Reported measurements

Measurements on SnO2 yield a volume thermal expansion coefficient of 10 10⁻⁶/K.